formula, source, zone-centre TO phonon [cm⁻¹]
RbBr, experimental, 87.6
"C (Fd-3m, diamond, natural diamond)", experimental, 1332
InSb (77 K), experimental, 180
ZnS0.816Se0.184 (lower of two TO modes), experimental, 216.5